Experiments find that Be3Al2Si6O18 (at 589 nm, beryl, purest synthetic, low alkali, least principal value) has a refractive index of 1.56. Experiments find that (ZrO2)0.838(Yb2O3)0.162 has a refractive index of 2.14. Experiment gives Sr(NO2)2(H2O) (at 589 nm) a refractive index of 1.588. Experiment gives Cu2(AsO4)(OH) (at 589 nm, olivenite, Cornish specimen, greatest principal value) a refractive index of 1.829. Experiments find that Y3Al5O12 (at 1060 nm, garnet, Nd-doped) has a refractive index of 1.815. Experiment gives LiNbO3 (at 632.82 nm, congruently melting composition, along c, 293 K) a refractive index of 2.2024. Experiment gives Ca2.73Na0.65K0.20Al6.31Si11.69O36(H2O)16.66 (levyne, along c) a refractive index of 1.502. Experiment gives RbH2PO4 (at 1000 nm, tetragonal, along c) a refractive index of 1.4704.